## MnF3 (C2/c, monoclinic, distorted VF3 type, A-type)
Experimental results
magnetic order: antiferromagnetic

## CePt5
Experimental results
magnetic order: antiferromagnetic

## Gd50Ag50 (amorphous, film)
Experimental results
magnetic order: ferromagnetic

## Ni3Mn (Pm-3m, Cu3Au type, ordered, annealed)
Experimental results
magnetic order: ferromagnetic